Bi4O4S3 (zero resistance, sample with 8.6 K onset) by measurement -> superconducting temperature 4.5 K
Tc0.956Cr0.044 (hcp) by measurement -> superconducting temperature 6.6 K
Nb3(Ge0.8Nb0.2) by measurement -> superconducting temperature 23.2 K
EuBa2Cu3O7.10 (orthorhombic, resistive midpoint, as grown in O2) by measurement -> superconducting temperature 94.9 K